- W (Im-3m, (111) face, bcc): work function (experimental) 4.45 eV
- W ((331) face, 78 K): work function (experimental) 4.68 eV
- Cu ((100) face): work function (experimental) 4.58 eV
- Mo: work function (experimental) 4.36 eV
- Sn (polycrystal, γ): work function (experimental) 4.38 eV
- Ge: work function (experimental) 4.8 eV
- Ca (polycrystal, preferred literature value): work function (experimental) 2.7 eV
- AgBiI4 (film, cubic, as-prepared polycrystalline film, Fermi level relative to vacuum): work function (experimental) 5.03 eV
- Ag (polycrystal, clean surface, approximate value): work function (experimental) 4.3 eV
- Zn (approximate, surface state affects value): work function (experimental) 4.27 eV
- Zr0.8U0.2C: work function (experimental) 4.3 eV
- Fe (film, evaporated on cleaved Si in ultrahigh vacuum): work function (experimental) 4.58 eV
- ZrO2 (film, polycrystalline): work function (experimental) 3.1 eV
- ReSi2: work function (experimental) 3.64 eV
- Cu: work function (experimental) 4.81 eV
- W ((210) face, 78 K): work function (experimental) 4.36 eV